Laboratory data

As measured, Ba2CoAlF9 (orthorhombic Ba2ZnAlF9 type) is found to have a unit cell of a = 17.678 Å, b = 5.591 Å, c = 7.382 Å.
As measured, Ca0.7La0.2TiO3 is found to have a unit cell of a = 5.43 Å, b = 5.45 Å, c = 7.69 Å.
TiC (polycrystal, neutron irradiated, 10^16 n/cm2) was studied experimentally, and its unit cell equals a = 4.323 Å.
As measured, Ag2Te (cubic I) is found to have a unit cell of a = 5.29 Å.